Reported measurements

Task: give the experimental result for Pb (given as relative density).
Answer: density 11 g/cm³

Task: give the experimental result for Li2CO3 (specific gravity, 290.65 K).
Answer: density 2.1 g/cm³

Q: What density has been measured for Na2SiO3(H2O)9 (Ibca, orthorhombic)?
A: 1.6 g/cm³.

Q: What density has been measured for Pt0.7609Ru0.2391?
A: 19 g/cm³.

Task: give the experimental result for CuPb5(SeO3)4Cl4 (sarrabusite, monoclinic, calculated from X-ray cell).
Answer: density 6 g/cm³

Q: What density has been measured for Ag2SO4 (specific gravity relative to water)?
A: 5.4 g/cm³.

Q: What density has been measured for Cs2SO4 (333 K)?
A: 4.2 g/cm³.

Q: What density has been measured for RbH (298 K)?
A: 2.6 g/cm³.

Task: give the experimental result for NpI3 (orthorhombic).
Answer: density 6.8 g/cm³

Task: give the experimental result for Cu7S4 (anilite).
Answer: density 5.7 g/cm³

Task: give the experimental result for NaBr (298 K).
Answer: density 3.2 g/cm³

Q: What density has been measured for N2H5NO3 (solid)?
A: 1.7 g/cm³.